Measured properties

composition & method & unit cell \\
\hline
NH4HgCl3 (E2_5) & experiment & a = 4.2 Å, c = 7.96 Å \\
(NH4)2MnCl6 (Fm-3m, K2PtCl6 type) & experiment & a = 9.82 Å \\
Ba4Gd6(SiO4)6(OH)2 (P63/m, apatite) & experiment & a = 9.72 Å, c = 7.03 Å \\
Ge (Fd-3m, powder, diamond cubic (cF8-C), secondary phase in Lu-Li-Ge alloy) & experiment & a = 5.655 Å \\